Laboratory data

compound & method & shear modulus [GPa] \\
\hline
BN (polycrystal, cubic, 298 K) & experiment & 405 \\
Cu0.706Zn0.294 (polycrystal, 293 K) & experiment & 37 \\
CaMg(CO3)2 (dolomite, isotropic polycrystalline average) & experiment & 52 \\
MgO (periclase, 298 K) & experiment & 131 \\
Nd (α, dhcp) & experiment & 16 \\
Lu (hcp) & experiment & 27 \\
Y1.82Th0.09O2.91 (ceramic, single-phase Y2O3 + 9 mol% ThO2, under 1% porosity, 1360 K) & experiment & 58 \\
TeO2 & experiment & 17 \\
Cu & experiment & 46 \\
Si3N4 (ceramic, sintered with Y2O3 sintering aid, 298 K) & experiment & 112 \\
CsAl(SO4)2(H2O)12 (cubic, Hill average of single-crystal constants, 298 K) & experiment & 8.2 \\
KAl3Si3O10(OH)2 (muscovite) & experiment & 31 \\
CaCO3 (aragonite, Voigt-Reuss-Hill average, 298 K) & experiment & 38 \\
B4C (value depends on density, 300 K) & experiment & 200 \\
Fe0.623Ni0.377 (paramagnetic-state modulus) & experiment & 72 \\
H2O (ice, 269 K) & experiment & 3.6 \\
Y2O3 (Ia-3, cubic) & experiment & 67 \\
Ni & experiment & 84 \\
Mo & experiment & 117 \\
FeCO3 (R-3c, siderite) & experiment & 51 \\
Au0.090Pd0.910 (polycrystal, annealed and quenched, 298 K) & experiment & 48 \\
MgSiO3 (R-3, ilmenite structure, isotropic average, 298 K) & experiment & 132 \\
Mg1.89Si0.97H0.33O4 (Fd-3m, hydrous ringwoodite, aggregate average) & experiment & 107 \\
Si (isotropic average) & experiment & 66 \\
SrF2 & experiment & 35 \\
Cu (Fm-3m, fcc, 300 K) & experiment & 42 \\
Nb & experiment & 38 \\
NaCl (rocksalt) & experiment & 14 \\
Dy (averaged experimental value referred to 0 K, 0 K) & experiment & 27 \\
SiC (ceramic, sintered, 1273 K) & experiment & 169 \\
SrCl2 (Fm-3m, fluorite, Hill average from single-crystal constants, 300 K) & experiment & 15 \\
CaO (Fm-3m, rock salt, Hill average of single-crystal constants, 298 K) & experiment & 81 \\